Experiment gives SrMoO4 (298 K) a standard entropy of 35 cal/(mol K).